FeCr2O4 (298 K) by measurement -> standard entropy 34.9 cal/(mol K)